- Ba2TiO4 (298 K): heat capacity (measured) 149 J/(mol K)
- Pb (Fm-3m, fcc, 293 K): heat capacity (measured) 26.7 J/(mol K)
- Cu0.706Zn0.294 (brass, nominal 70Cu-30Zn by weight, 293 K): heat capacity (measured) 24.2 J/(mol K)
- CaCO3 (calcite, 298 K): heat capacity (measured) 81.83 J/(mol K)